CdS by measurement -> electronic permittivity 5.3
PbTe (8.2e+16 carriers per cm³, n-type, 300 K) by measurement -> electronic permittivity 33